Reported measurements

Experiment gives NbC (fcc) a unit cell of a = 4.47 Å. Experiment gives ZrP2O7 (Pa-3, K6_1) a unit cell of a = 8.2 Å. Experiments find that Na2Se (Fm-3m, antifluorite) has a unit cell of a = 6.81 Å. Experiments find that AgCd2GaS4 (orthorhombic) has a unit cell of a = 8.15 Å. Experiment gives Zn (film, in cold-sprayed Cu-Zn coating, 360 C air) a unit cell of a = 2.67 Å, c = 4.94 Å. Experiments find that (La0.18Sm0.20Dy0.18Er0.18Y0.26)2O3 (Im-3m, polycrystal, X-type cubic, 2527 K) has a unit cell of a = 4.3 Å. Experiment gives Co2P (anti-PbCl2 type, Co-rich limit) a unit cell of a = 5.65 Å, b = 3.51 Å, c = 6.61 Å. Experiments find that KHCO3 (monoclinic, P21/a setting) has a unit cell of b = 5.63 Å. Experiment gives Bi2Sr2CaCu2O8 (body-centered tetragonal) a unit cell of c = 30.6 Å. Experiments find that Yb (α, cF4, 298 K) has a unit cell of a = 5.48 Å. Experiments find that Th3N4 (β, monoclinic, metastable phase) has a unit cell of a = 6.95 Å, b = 3.83 Å, c = 6.21 Å. Experiments find that NdMn2O5 (21 K) has a unit cell of a = 7.53 Å, b = 8.63 Å, c = 5.7 Å. Experiment gives NbAl3 (tetragonal) a unit cell of a = 5.44 Å, c = 8.6 Å. Experiment gives Cs4Sn4(NH3)2 a unit cell of a = 13.67 Å, b = 9.63 Å, c = 13.85 Å. Experiments find that Hf (P63/mmc, hcp) has a unit cell of c = 5.08 Å. Experiments find that AlPS4 (β, orthorhombic) has a unit cell of b = 5.67 Å.